Values from experiment

## Ti (α, hex)
Experimental results
density: 4.506 g/cm³

## Cs2ZnGe3Te8 (orthorhombic, calculated from lattice parameters)
Experimental results
density: 5.192 g/cm³

## PuF6 (orthorhombic, 298 K)
Experimental results
density: 5.08 g/cm³

## Np
Experimental results
density: 20.1 g/cm³